Researchers measured YbTl3 (Pm-3m, AuCu3 type) and found that its heat of fusion is 9.71 kcal/mol.